{"formula": "C (diamond, 298.15 K)", "source": "experimental", "heat capacity [J/(mol K)]": 6.061}
{"formula": "TiBr3 (298 K)", "source": "experimental", "heat capacity [J/(mol K)]": 101.82}
{"formula": "Si (mean over 0-100 C, 273 to 373 K)", "source": "experimental", "heat capacity [J/(mol K)]": 21.1}
{"formula": "Cr2O3 (294 to 325 K)", "source": "experimental", "heat capacity [J/(mol K)]": 112}
{"formula": "UO2.3333 (β-U3O7, 298.15 K)", "source": "experimental", "heat capacity [J/(mol K)]": 71.84}
{"formula": "BN (P63/mmc, hexagonal (graphite-like), approximate, 300 K)", "source": "experimental", "heat capacity [J/(mol K)]": 20}
{"formula": "Ca2SiO4 (γ (olivine), 298 K)", "source": "experimental", "heat capacity [J/(mol K)]": 126.7}
{"formula": "Fe (Im-3m, bcc, 298 K)", "source": "experimental", "heat capacity [J/(mol K)]": 25.2}
{"formula": "U3O5F8 (298.15 K)", "source": "experimental", "heat capacity [J/(mol K)]": 304.1}
{"formula": "Se (298 K)", "source": "experimental", "heat capacity [J/(mol K)]": 25.4}
{"formula": "CaMoO4 (tetragonal)", "source": "experimental", "heat capacity [J/(mol K)]": 115}
{"formula": "MoO2 (298 K)", "source": "experimental", "heat capacity [J/(mol K)]": 56}
{"formula": "Pt (fcc, 273 to 373 K)", "source": "experimental", "heat capacity [J/(mol K)]": 26.1}
{"formula": "Al (given as Cv, 298 K)", "source": "experimental", "heat capacity [J/(mol K)]": 24.3}
{"formula": "ZnSO4(H2O) (298 K)", "source": "experimental", "heat capacity [J/(mol K)]": 153.6}
{"formula": "Ta (298 K)", "source": "experimental", "heat capacity [J/(mol K)]": 26.5}